Laboratory data

Experiment gives NiAl (cubic) a heat of fusion of 62.8 kJ/mol.
Experiments find that Ga (α, approximate value) has a heat of fusion of 5.79 kJ/mol.
Experiments find that Tb (I) has a heat of fusion of 10.79 kJ/mol.
Experiment gives N2 (solid) a heat of fusion of 0.8 kJ/mol.
Experiments find that Sb2Se3 (weighted average of three measurements) has a heat of fusion of 54.2 kJ/mol.
Experiment gives P (red) a heat of fusion of 18.83 kJ/mol.
Experiments find that H2Te has a heat of fusion of 4.1 kJ/mol.
Experiment gives Na2CO3 a heat of fusion of 30.6 kJ/mol.
Experiments find that Zn has a heat of fusion of 7.388 kJ/mol.
Experiment gives Pb a heat of fusion of 5 kJ/mol.
Experiment gives Ge a heat of fusion of 34.8 kJ/mol.
Experiments find that SnBr4 has a heat of fusion of 13.18 kJ/mol.
Experiments find that NaI has a heat of fusion of 21.92 kJ/mol.
Experiment gives Ti a heat of fusion of 14.2 kJ/mol.
Experiment gives AgNO3 a heat of fusion of 11.72 kJ/mol.
Experiment gives Tl2CO3 a heat of fusion of 18 kJ/mol.
Experiments find that ZnO (P63mc, wurtzite, given as heat of crystallization) has a heat of fusion of 62 kJ/mol.
Experiment gives Tl2S a heat of fusion of 13 kJ/mol.
Experiment gives HgTe a heat of fusion of 36.51 kJ/mol.
Experiments find that Na2S has a heat of fusion of 30.1 kJ/mol.
Experiments find that TlF (tetragonal) has a heat of fusion of 13.9 kJ/mol.
Experiments find that Cu has a heat of fusion of 13.3 kJ/mol.
Experiment gives Pb a heat of fusion of 4.8 kJ/mol.
Experiment gives Fe2SiO4 a heat of fusion of 92.048 kJ/mol.
Experiments find that HCl (solid, at normal melting point) has a heat of fusion of 1.992 kJ/mol.
Experiment gives Ru a heat of fusion of 39 kJ/mol.
Experiment gives Li2WO4 a heat of fusion of 28 kJ/mol.
Experiments find that GaSe has a heat of fusion of 56 kJ/mol.
Experiments find that Mn2SiO4 (orthorhombic) has a heat of fusion of 89.62 kJ/mol.
Experiment gives La (enthalpy term of linear free energy of melting) a heat of fusion of 6.19 kJ/mol.
Experiment gives Ga2Se3 (1280 K) a heat of fusion of 84 kJ/mol.
Experiments find that As2O3 (P21/c, claudetite) has a heat of fusion of 18.7 kJ/mol.